Reported measurements

K0.54Sn4.92Bi2.54Se9 (orthorhombic) | experimental | density 6.428 g/cm³
Na3P (P63/mmc, Na3As type) | experimental | density 1.75 g/cm³
TcCl4 | experimental | density 3.3 g/cm³
Ni77.2P22.8 (amorphous) | experimental | density 7.8 g/cm³
CaAl2Si7O18(H2O)7 (Fmmm, stellerite, measured specific gravity) | experimental | density 2.13 g/cm³
ZrSi (X-ray density) | experimental | density 5.65 g/cm³
Pb3Sb8S15 (C2/c, fülöppite, calculated from X-ray cell) | experimental | density 5.19 g/cm³
Ca3Cr2(SiO4)3 (Ia-3d, uvarovite, specific gravity) | experimental | density 3.85 g/cm³
Na0.9K0.1Cl (directly measured bulk density, includes Schottky defects) | experimental | density 2.1321 g/cm³
SiC (whisker) | experimental | density 3.19 g/cm³
Na4Cd3Se5 (orthorhombic, X-ray density, 110 K) | experimental | density 4.582 g/cm³
FeSi2 (tetragonal, 298 K) | experimental | density 4.74 g/cm³
Ca(IO3)2 (P21/c, lautarite, calculated from cell) | experimental | density 4.588 g/cm³
Ga | experimental | density 5.97 g/cm³
Al3Ta (given as specific gravity) | experimental | density 7.02 g/cm³
Eu2(SO4)3(H2O)8 (monoclinic) | experimental | density 2.972 g/cm³
Pu (Fm-3m, δ, fcc, high-temperature phase, true measurement temperature unclear) | experimental | density 15.92 g/cm³
ErOF | experimental | density 8.65 g/cm³
NaIO3 (orthorhombic) | experimental | density 4.244 g/cm³
InP (F-43m, zincblende) | experimental | density 4.8 g/cm³
TeO2 (paratellurite, 298 K) | experimental | density 5.99 g/cm³
Pb (initial density of shock-test samples) | experimental | density 11.34 g/cm³
Cr2O3 | experimental | density 5.1 g/cm³
Al2S3 (P63mc, hexagonal) | experimental | density 2.37 g/cm³
Pb (fcc, bulk metal) | experimental | density 11.3 g/cm³
Cu2SO5 (dolerophanite, specific gravity) | experimental | density 4.17 g/cm³
Hg2I2 (298 K) | experimental | density 7.7 g/cm³
NH4H2PO4 (tetragonal crystals, 298 K) | experimental | density 1.8 g/cm³
AuSb2 (aurostibnite) | experimental | density 9.9 g/cm³
Er2S(SiO4) (orthorhombic, from X-ray lattice parameters) | experimental | density 6.742 g/cm³
Ho2O3 (cubic) | experimental | density 8.415 g/cm³
Sr(ClO4)2 (298 K) | experimental | density 3 g/cm³